Experiment gives SiC (R3m, 15R, donor, for N) a defect level below the conduction band of 0.064 eV.
Experiment gives Si (cobalt-related trap, for Co) a defect level below the conduction band of 0.4 eV.
Experiment gives C (diamond, donor, substitutional, thermal, for N) a defect level below the conduction band of 1.7 eV.
Experiment gives Si (-/0 transition, 3 MeV proton irradiated, for divacancy) a defect level below the conduction band of 0.396 eV.
Experiments find that Si (probably acceptor, for Ag substitutional-Ag interstitial pair) has a defect level below the conduction band of 0.28 eV.
Experiments find that Ge (substitutional, acceptor 2-/3-, apparent activation energy, for Cr) has a defect level below the conduction band of 0.364 eV.
Experiment gives Si (for vacancy-Sb complex (E center)) a defect level below the conduction band of 0.43 eV.
Experiments find that TiO2 (donor, approximate, for O vacancy) has a defect level below the conduction band of 0.7 eV.
Experiment gives GaN (deep acceptor, for Fe) a defect level below the conduction band of 0.7 eV.
Experiment gives Si (for TiH complex) a defect level below the conduction band of 0.57 eV.
Experiment gives Si (B_i- charge state, after electron irradiation, for B interstitial) a defect level below the conduction band of 0.45 eV.
Experiments find that NaBr (donor, thermal dissociation energy W from exp(-W/2kT), additively coloured crystal, for F centre) has a defect level below the conduction band of 1.6 eV.
Experiments find that Si (double donor, neutral charge state (0/+), isolated substitutional, for Se) has a defect level below the conduction band of 0.31 eV.
Experiment gives SiC (6H, donor, for V) a defect level below the conduction band of 1.35 eV.
Experiments find that CdTe (for Cd interstitial) has a defect level below the conduction band of 0.02 eV.
Experiment gives Si (Fd-3m, diamond, donor, for P) a defect level below the conduction band of 0.045 eV.
Experiments find that GaP (acceptor, one of two levels, for Cr) has a defect level below the conduction band of 0.5 eV.
Experiment gives Si (donor, H at bond centre next to substitutional C, thermal depth, for H-C complex) a defect level below the conduction band of 0.15 eV.
Experiments find that InP (acceptor, Cr2+ on cation site, thermal activation energy, for Cr) has a defect level below the conduction band of 0.4 eV.
Experiment gives Si (emission activation energy, for dislocation) a defect level below the conduction band of 0.38 eV.
Experiments find that Si (for Hg) has a defect level below the conduction band of 0.31 eV.
Experiments find that Si (electron-irradiated, probable assignment, for vacancy-oxygen pair) has a defect level below the conduction band of 0.16 eV.
Experiment gives SiO2 (amorphous, film, donor, neutral to positive, before relaxation, approximate, sputter-deposited oxide, for E' center (O3≡Si dangling bond)) a defect level below the conduction band of 5 eV.
Experiment gives TiO2 (P42/mnm, polycrystal, rutile, donor, doubly ionized, approximate, tentative assignment, moderately reduced sample, for O vacancy) a defect level below the conduction band of 1.2 eV.